Experimental results

Researchers measured GaN (Si-doped, along a, 298 to 573 K) and found that its linear thermal expansion coefficient is 5.1 10⁻⁶/K.
Researchers measured C (Fd-3m, diamond, natural diamond, 500 K) and found that its linear thermal expansion coefficient is 2.7 10⁻⁶/K.
Researchers measured W (wire) and found that its linear thermal expansion coefficient is 4.8 10⁻⁶/K.
Researchers measured BeO (ceramic, 238 K) and found that its linear thermal expansion coefficient is 3.8 10⁻⁶/K.
When Y2.7Yb0.3Al5O12 (Ia-3d, garnet, 10 at% Yb) is measured, the linear thermal expansion coefficient is 8.2 10⁻⁶/K.
When Mo (298 K) is measured, the linear thermal expansion coefficient is 5 10⁻⁶/K.
Researchers measured Mg (standard conditions) and found that its linear thermal expansion coefficient is 25 10⁻⁶/K.
Researchers measured La0.8Sr0.2Fe0.4Co0.6O3 (ceramic, perovskite, in air, oxygen-deficient (3-delta), 373 to 1173 K) and found that its linear thermal expansion coefficient is 20 10⁻⁶/K.
Researchers measured LaNbO4 (I41/a, scheelite, doped with 2 mol% Ca, on cooling, 773 to 1273 K) and found that its linear thermal expansion coefficient is 8.3 10⁻⁶/K.
Researchers measured HfO2 (ceramic, monoclinic, mean up to the stated temperature) and found that its linear thermal expansion coefficient is 5.5 10⁻⁶/K.
When LaB4 (along c) is measured, the linear thermal expansion coefficient is 8.4 10⁻⁶/K.
When C (monolayer, graphene, suspended, in the basal plane, 300 K) is measured, the linear thermal expansion coefficient is -7 10⁻⁶/K.
When BPO4 (298 to 1273 K) is measured, the linear thermal expansion coefficient is 9 10⁻⁶/K.
When Y2O3 is measured, the linear thermal expansion coefficient is 6.6 10⁻⁶/K.
When SiO2 (amorphous, fused quartz fiber) is measured, the linear thermal expansion coefficient is 0.5 10⁻⁶/K.
When ZrO2 (monoclinic, along c, 300 to 777 K) is measured, the linear thermal expansion coefficient is 13 10⁻⁶/K.
Researchers measured Ta (bcc, 293 K) and found that its linear thermal expansion coefficient is 6.5 10⁻⁶/K.
When Ag (1100 K) is measured, the linear thermal expansion coefficient is 27 10⁻⁶/K.
Researchers measured Sn (I41/amd, polycrystal, β (b.c.t.), polycrystalline average from single-crystal data, 500 K) and found that its linear thermal expansion coefficient is 27 10⁻⁶/K.
When Ge (recommended values, 600 K) is measured, the linear thermal expansion coefficient is 6.7 10⁻⁶/K.
When Sn (I41/amd, β, along c, 293 to 373 K) is measured, the linear thermal expansion coefficient is 30 10⁻⁶/K.
When BeO (ceramic, 100% BeO ceramic, 298 to 973 K) is measured, the linear thermal expansion coefficient is 7.6 10⁻⁶/K.
Researchers measured Ag (273 to 1073 K) and found that its linear thermal expansion coefficient is 22 10⁻⁶/K.
When Re (hcp) is measured, the linear thermal expansion coefficient is 6.2 10⁻⁶/K.
Researchers measured SiO2 (amorphous, type III silica glass, 273 to 573 K) and found that its linear thermal expansion coefficient is 0.57 10⁻⁶/K.
Researchers measured NaCl (from volume expansion, one third of beta) and found that its linear thermal expansion coefficient is 40 10⁻⁶/K.
Researchers measured TiO2 (along c, 313 K) and found that its linear thermal expansion coefficient is 9.2 10⁻⁶/K.
Researchers measured Co (P63/mmc, hcp, 293 K) and found that its linear thermal expansion coefficient is 14 10⁻⁶/K.
Researchers measured Y2BaCuO5 (ceramic, 298 to 1173 K) and found that its linear thermal expansion coefficient is 11 10⁻⁶/K.
Researchers measured Sr(Fe0.5Ta0.5)O3 and found that its linear thermal expansion coefficient is 11 10⁻⁶/K.
Researchers measured Al (commercial purity, 293 to 573 K) and found that its linear thermal expansion coefficient is 26 10⁻⁶/K.
Researchers measured Be (298 K) and found that its linear thermal expansion coefficient is 11 10⁻⁶/K.